Reported measurements

Task: give the experimental result for AlN (P63mc, wurtzite).
Answer: microindentation hardness 17.7 GPa

Q: What microindentation hardness has been measured for WC (293 K)?
A: 18 GPa.

Q: What microindentation hardness has been measured for CoSi (load 0.2 N, 293 K)?
A: 10 GPa.

Q: What microindentation hardness has been measured for WB (tetragonal)?
A: 37.5 GPa.

Q: What microindentation hardness has been measured for TiC?
A: 30 GPa.

Task: give the experimental result for CdSnP2 (I-42d, chalcopyrite).
Answer: microindentation hardness 5.3 GPa

Task: give the experimental result for B6O.
Answer: microindentation hardness 38 GPa

Q: What microindentation hardness has been measured for ZnGeAs2?
A: 6.8 GPa.

Q: What microindentation hardness has been measured for B4C (ceramic)?
A: 49 GPa.

Q: What microindentation hardness has been measured for ZrSi0.94 (film, orthorhombic ZrSi, sputtered at 0.3 Pa, -500 V bias, compressive stress)?
A: 18 GPa.

Task: give the experimental result for TaC (ceramic, 98% dense, sintered).
Answer: microindentation hardness 15.7 GPa

Q: What microindentation hardness has been measured for Cr3Si?
A: 10.05 GPa.